Reported measurements

compound & method & Debye temperature [K] \\
\hline
Ag (fitted to heat capacity curve, calorimetric) & experiment & 215 \\
Mg2Ge (elastic) & experiment & 492 \\
Ag (low-temperature limit, T to 0 K, calorimetric) & experiment & 228 \\
EuS (Fm-3m, NaCl type, diffraction, 298 K) & experiment & 205 \\
Pt (mostly from very low temperature heat capacity, calorimetric) & experiment & 240 \\
Li (approximate value) & experiment & 360 \\
ZnGeAs2 (elastic) & experiment & 263 \\
Na (fit where heat capacity is half the Dulong-Petit value, calorimetric) & experiment & 150 \\
Cl (solid) & experiment & 115 \\
Pd (295 K) & experiment & 290 \\
FeF2 (powder, bulk sample, from Mössbauer data) & experiment & 298 \\
SiO2 (amorphous, vitreous, elastic) & experiment & 495 \\
Pr (measured at about half the Debye temperature) & experiment & 120 \\
MoSi2 (from fit to resistivity curve, along [001], resistivity) & experiment & 600 \\
Cu3Au (Pm-3m, ordered L1_2, calorimetric) & experiment & 285 \\
Ga (α, orthorhombic, 0 K) & experiment & 317 \\